Measured properties

As measured, CsCdSmSe3 ((001) face, orthorhombic) is found to have a band gap of 2.45 eV. B (β, direct) was studied experimentally, and its band gap equals 1.53 eV.